Experiments find that EuB6 has a work function of 4.3 eV.
Experiments find that Zn (W0 in W = W0 + alpha T, extrapolated to 0 K) has a work function of 4.3 eV.
Experiment gives Bi (R-3m, A7) a work function of 4.36 eV.
Experiments find that Ta has a work function of 4.13 eV.
Experiments find that Nd (film, polycrystalline) has a work function of 3.2 eV.
Experiments find that Mo (atomically clean surface) has a work function of 4.3 eV.
Experiments find that C (film, graphene, bilayer graphene on SiC) has a work function of 4.44 eV.
Experiments find that Gd2O3 (apparent (Richardson) work function) has a work function of 2.58 eV.
Experiment gives W (average over several experimental determinations) a work function of 4.5 eV.
Experiment gives Th (Fm-3m, α (fcc)) a work function of 3.49 eV.
Experiments find that Ni (film, polycrystalline film evaporated in UHV) has a work function of 5.15 eV.
Experiment gives W ((116) face) a work function of 4.32 eV.
Experiment gives Pb a work function of 4.1 eV.
Experiments find that C (Richardson plot value, 1300 to 2200 K) has a work function of 4.38 eV.
Experiments find that EuB6 (probably apparent (Richardson) work function, type uncertain) has a work function of 4.9 eV.
Experiment gives CaO (Richardson constant 10^-2) a work function of 1.76 eV.
Experiment gives Cu3BiS3 (wittichenite, after surface cleaning) a work function of 4.79 eV.
Experiments find that Cu (sputter-cleaned surface) has a work function of 4.5 eV.
Experiments find that W ((013) face) has a work function of 4.31 eV.
Experiment gives Pt ((100) face, (1x1) surface, prepared by hydrogen adsorption) a work function of 5.77 eV.
Experiments find that SiO2 (Richardson constant A = 5.0 A/cm2/K2) has a work function of 4.58 eV.
Experiments find that Nb has a work function of 4.2 eV.
Experiments find that GaAs (F-43m, zincblende, 300 K) has a work function of 4.7 eV.
Experiments find that W (Richardson T^2 equation) has a work function of 4.52 eV.